formula, source, cohesive energy [kJ/mol]
"Na (bcc, heat of atomization at 298 K, 298 K)", experimental, 109